compound & method & optical gap [eV] \\
\hline
ZnSe (optical, 300 K) & experiment & 2.6 \\
TiO2 (I41/amd, anatase, indirect, approximate) & experiment & 3.2 \\
LaScO3 (amorphous, film, internal photoemission and photoconductivity) & experiment & 5.6 \\
MnTe (P63/mmc, NiAs, effective optical bandgap) & experiment & 1.3 \\
YCuOSe (powder, tetragonal, direct, diffuse reflection) & experiment & 2.58 \\
Cd2PbO4 (amorphous, film, Tauc gap, degenerate n-type, optical absorption, 298 K) & experiment & 1.8 \\
LiCuS (film, assuming indirect transition, sputtered film, optical transmission and reflection) & experiment & 2.0 \\
SiC (F-43m, 3C, exciton energy gap, indirect, 2 to 8 K) & experiment & 2.39 \\
ZnTe (298 K) & experiment & 2.26 \\
SnS (film, orthorhombic, direct, chemical bath deposited at 80 °C, pH 6.5-7.5) & experiment & 1.51 \\
ZnIn2S4 (powder, direct, hydrothermal microspheres, UV-Vis DRS Tauc plot) & experiment & 2.43 \\
ZnO (P63mc, film, wurtzite, sol-gel, solution 2, preheated 300 C, annealed 600 C, optical transmittance) & experiment & 3.27 \\
Ga2O3 (amorphous, film, optical transmission) & experiment & 4.4 \\
CdTe (film, cubic, as-deposited, 10 ppm I in bath, optical absorption, 298 K) & experiment & 1.49 \\
Sb2Te3 (optical) & experiment & 0.21 \\
Mg0.089Sn0.911O2 (P42/mnm, film, rutile, 200 nm sputtered film, annealed 500 °C in air, Tauc plot) & experiment & 4.13 \\